CdTe (F-43m, sphalerite) | experimental | spin-orbit splitting of the valence band 0.92 eV